Experimental results

composition	Néel temperature (experimental) [K]
MnSe (F-43m, zincblende)	110